Experimental results

[measured] AgCl: bulk modulus = 44.03 GPa
[measured] Ba8Si46 (Pm-3n, Type I clathrate, finite strain F-f fit, ethanol-methanol pressure medium): bulk modulus = 67 GPa